{"formula": "Pu (100 K)", "source": "experimental", "Seebeck coefficient [μV/K]": 12}
{"formula": "Bi (along c, 373 K)", "source": "experimental", "Seebeck coefficient [μV/K]": -94.6}